{"formula": "Bi0.485Na0.485Ba0.03TiO3 (film, permittivity peak at 100 kHz, sol-gel film)", "source": "experimental", "ferroelectric Curie temperature [°C]": 278}
{"formula": "Ba0.25Sr0.75Nb2O6 (P4bm)", "source": "experimental", "ferroelectric Curie temperature [°C]": 75}
{"formula": "LiNaSr4Nb10O30", "source": "experimental", "ferroelectric Curie temperature [°C]": 260}
{"formula": "NH4IO3", "source": "experimental", "ferroelectric Curie temperature [°C]": 85}
{"formula": "LiTaO3 (near-stoichiometric, grown from 60 mol% Li2O melt, approximate)", "source": "experimental", "ferroelectric Curie temperature [°C]": 690}
{"formula": "K0.45Na0.55NbO3 (ceramic, perovskite, 0.5 mol% K4CuNb8O23-doped, textured, F001 95%)", "source": "experimental", "ferroelectric Curie temperature [°C]": 401}
{"formula": "SbO0.2S0.8I (SbSI type)", "source": "experimental", "ferroelectric Curie temperature [°C]": 65}
{"formula": "PbTiO3 (perovskite, tetragonal to cubic)", "source": "experimental", "ferroelectric Curie temperature [°C]": 490}
{"formula": "SrBi8Ti7O27 (ceramic, Bi4Ti3O12-SrBi4Ti4O15 intergrowth)", "source": "experimental", "ferroelectric Curie temperature [°C]": 602}